{"formula": "CoSO4(H2O)7 (bieberite, specific gravity relative to water at 25 C, 298 K)", "source": "measured", "density [g/cm³]": 1.948}
{"formula": "IrPSe (pyrite-type derivative, ordered, 298 K)", "source": "measured", "density [g/cm³]": 10.3}
{"formula": "ZnS (α (hexagonal), theoretical density)", "source": "measured", "density [g/cm³]": 4.09}
{"formula": "Cs6Mo24S26 (R-3, X-ray density from lattice parameters)", "source": "measured", "density [g/cm³]": 5.12}